ZnSiP2 (298 K) by measurement -> smallest direct gap 2.96 eV
ZnIn2Te4 (unpolarized reflection, 300 K) by measurement -> smallest direct gap 1.87 eV
Ag3AsS3 (proustite, E perpendicular to c, in the basal plane, 300 K) by measurement -> smallest direct gap 2.12 eV
AlAs by measurement -> smallest direct gap 2.95 eV
AlSb (F-43m, zinc blende, 300 K) by measurement -> smallest direct gap 2.3 eV
GaSe (P-6m2, ε, from excitonic lineshape fit to absorption edge, E perpendicular to c, optical absorption, 300 K) by measurement -> smallest direct gap 2.03 eV
GaSe (hexagonal layered) by measurement -> smallest direct gap 2.2 eV
ZnSiP2 (I-42d, chalcopyrite, A transition, pseudodirect material) by measurement -> smallest direct gap 2.98 eV